Values from experiment

compound & method & unit cell \\
\hline
Sn0.61NbSe2 (hexagonal) & experiment & a = 3.48 Å, c = 18.6 Å \\
La2GeS5 (Ce2SiS5 type, c-unique setting, gamma 101.40 deg) & experiment & a = 7.89 Å, b = 7.67 Å, c = 12.72 Å \\
CuCr2S4 (Fd-3m, spinel) & experiment & a = 9.82 Å \\
Ti (P63/mmc, α) & experiment & a = 2.96 Å, c = 4.68 Å \\
Cu3In (β, bcc, ideal phase composition, 945 K) & experiment & a = 3.05 Å \\
PdO (P42/mmc, PtS type) & experiment & a = 3.03 Å, c = 5.32 Å \\
Al (Fm-3m, fcc) & experiment & a = 4.06 Å \\
TiAs2 (TiAs2 type) & experiment & a = 13.27 Å \\
Gd3Fe5O12 (Ia-3d, garnet, 298 K) & experiment & a = 12.47 Å \\
Be2Ti (Fd-3m, C15) & experiment & a = 6.45 Å \\
Pr(OH)3 (P63/m, hexagonal) & experiment & a = 6.47 Å, c = 3.76 Å \\
Mo2C (hexagonal close-packed) & experiment & a = 3.01 Å, c = 4.73 Å \\